Experimental results

As measured, Ti (Im-3m, bcc, iodide Ti, purity >99.9%, Fe-55 tracer, for Fe, 1183 to 1468 K) is found to have a diffusion prefactor D0 of 0.0078 cm²/s.
Mg (for Sn, along c, 748 to 903 K) was studied experimentally, and its diffusion prefactor D0 equals 4.3 cm²/s.
W0.933Re0.067 (for C) was studied experimentally, and its diffusion prefactor D0 equals 0.0022 cm²/s.
InP (for Cd, 973 to 1173 K) was studied experimentally, and its diffusion prefactor D0 equals 1.1e-07 cm²/s.
Fe3O4 (polycrystal, magnetite, spinel, for Fe, 1023 to 1273 K) was studied experimentally, and its diffusion prefactor D0 equals 5.2 cm²/s.
As measured, Ni (for D, 723 to 1273 K) is found to have a diffusion prefactor D0 of 0.0053 cm²/s.
As measured, Au (self-diffusion, 198Au tracer, for Au, 873 to 1223 K) is found to have a diffusion prefactor D0 of 0.03 cm²/s.
Al0.908Zn0.092 (for Zn, 633 to 848 K) was studied experimentally, and its diffusion prefactor D0 equals 0.2 cm²/s.
As measured, Mg2SiO4 (buffer not determined, for Si, 1303 to 1777 K) is found to have a diffusion prefactor D0 of 2.19e-05 cm²/s.
CaMgSi2O6 (diopside, dry, for O, along c) was studied experimentally, and its diffusion prefactor D0 equals 4.3 cm²/s.
Nb (up to 300 °C, for N) was studied experimentally, and its diffusion prefactor D0 equals 0.0072 cm²/s.
As measured, SiO2 (amorphous, fused silica, Ilmenau silica glass, homogeneous region, for Na, 1073 to 1373 K) is found to have a diffusion prefactor D0 of 0.034 cm²/s.
Al0.6Zn0.4 (polycrystal, for Zn, 632 to 714 K) was studied experimentally, and its diffusion prefactor D0 equals 0.17 cm²/s.
Si (for P, 1373 to 1523 K) was studied experimentally, and its diffusion prefactor D0 equals 20 cm²/s.
As measured, Si (with Q = 5.02 eV, for Si) is found to have a diffusion prefactor D0 of 1460 cm²/s.
Au (Fm-3m, fcc, for Au, 977 to 1321 K) was studied experimentally, and its diffusion prefactor D0 equals 0.09 cm²/s.
As measured, V (for V) is found to have a diffusion prefactor D0 of 0.011 cm²/s.
As measured, Ti (polycrystal, β, second of two Arrhenius terms, for Ni, 1198 to 1873 K) is found to have a diffusion prefactor D0 of 2 cm²/s.
As measured, Si (interstitial mechanism, for Au) is found to have a diffusion prefactor D0 of 0.0002 cm²/s.
Si (diamond, intrinsic, for Si, 1128 to 1661 K) was studied experimentally, and its diffusion prefactor D0 equals 530 cm²/s.
As measured, Fe0.755Ni0.244Ti0.001 (for Fe, 1273 to 1473 K) is found to have a diffusion prefactor D0 of 2.4 cm²/s.
CuI (β and α, above 370 C, one fit across both phases, for I) was studied experimentally, and its diffusion prefactor D0 equals 7.5 cm²/s.
Fe0.8514Ni0.1486 (polycrystal, for Fe, 1298 to 1548 K) was studied experimentally, and its diffusion prefactor D0 equals 2 cm²/s.
As measured, Fe32.8Co67.2 (polycrystal, bcc, ferromagnetic, for Co, 903 to 1153 K) is found to have a diffusion prefactor D0 of 0.006 cm²/s.